{"formula": "NiSi (MnP type)", "source": "measured", "unit cell": "a = 5.18 Å, b = 3.34 Å, c = 5.62 Å"}
{"formula": "ErPt2Al3 (powder, YPt2Al3 type)", "source": "measured", "unit cell": "a = 10.773 Å, b = 18.66 Å, c = 4.131 Å"}
{"formula": "YBa2Cu3O6.05 (P4/mmm, powder, tetragonal, 298 K)", "source": "measured", "unit cell": "a = 3.859 Å, c = 11.771 Å"}
{"formula": "Ca2RuO4", "source": "measured", "unit cell": "a = 5.387 Å"}
{"formula": "CaAl(PO4)(OH)2(H2O) (foggite)", "source": "measured", "unit cell": "a = 9.27 Å, b = 21.324 Å, c = 5.19 Å"}
{"formula": "CeB6 (Pm-3m, CaB6 type)", "source": "measured", "unit cell": "a = 4.139 Å"}
{"formula": "EuI2 (monoclinic)", "source": "measured", "unit cell": "a = 7.62 Å, b = 8.23 Å, c = 7.88 Å"}
{"formula": "LaSb0.3Te1.7 (orthorhombic)", "source": "measured", "unit cell": "a = 4.493 Å, b = 4.414 Å, c = 9.232 Å"}
{"formula": "NH4H2PO4 (I-42d, tetragonal)", "source": "measured", "unit cell": "c = 7.55 Å"}
{"formula": "Pr (close-packed hexagonal)", "source": "measured", "unit cell": "a = 3.669 Å"}
{"formula": "Li6WN4 (P42/nmc, fluorite-derived)", "source": "measured", "unit cell": "a = 6.679 Å, c = 4.927 Å"}
{"formula": "Bi4LaTa3O15 (Aurivillius m=1.5, orthorhombic, subcell; electron diffraction shows doubled cell)", "source": "measured", "unit cell": "c = 20.82 Å"}
{"formula": "Na22K(SO4)9(CO3)2Cl (P63/m, hanksite)", "source": "measured", "unit cell": "a = 10.48 Å, c = 21.22 Å"}
{"formula": "MgDy2S4 (MnY2S4 type)", "source": "measured", "unit cell": "a = 12.59 Å, b = 12.7 Å, c = 3.77 Å"}
{"formula": "BaCe0.9Gd0.1O3 (powder, orthorhombically distorted perovskite, pseudocubic cell parameter, oxygen content 3-delta)", "source": "measured", "unit cell": "a = 4.396 Å"}
{"formula": "Ba(Ni0.5Mo0.5)O3 (perovskite)", "source": "measured", "unit cell": "a = 4.022 Å"}
{"formula": "Ga6Pt (orthorhombic)", "source": "measured", "unit cell": "a = 15.978 Å, b = 12.058 Å, c = 8.884 Å"}
{"formula": "Sm2O3 (monoclinic)", "source": "measured", "unit cell": "a = 14.177 Å, b = 3.633 Å, c = 8.847 Å"}
{"formula": "LaMnO3 (powder, orthorhombic perovskite, Pbnm)", "source": "measured", "unit cell": "a = 5.537 Å, b = 5.741 Å, c = 7.694 Å"}
{"formula": "CrVO4", "source": "measured", "unit cell": "a = 5.579 Å, b = 8.224 Å, c = 5.989 Å"}
{"formula": "BaO2(H2O2)(H2O)2 (monoclinic)", "source": "measured", "unit cell": "a = 10.39 Å, b = 8.36 Å, c = 6.58 Å"}
{"formula": "Ti3Hg (Pm-3n, A15)", "source": "measured", "unit cell": "a = 5.187 Å"}
{"formula": "PtSb (hexagonal)", "source": "measured", "unit cell": "a = 4.138 Å, c = 5.471 Å"}
{"formula": "KFe(SO4)2(H2O)2 (krausite)", "source": "measured", "unit cell": "a = 7.92 Å, b = 5.146 Å, c = 9.014 Å"}